Experimental results

By experiment, one obtains for NaVSe2 (R-3m, type II, NaCrS2 type, for Na-Se, 300 K) a bond length of 3 Å.
Measurements on Cd(OH)Cl (CdOHCl type, distance to OH group, for Cd-O) yield a bond length of 2.3 Å.
By experiment, one obtains for NbI4 (Cmc21, α, short distance of alternating Nb chain, for Nb-Nb) a bond length of 3.3 Å.
By experiment, one obtains for Cu(NH3)6Br2 (equatorial, for Cu-N) a bond length of 2.1 Å.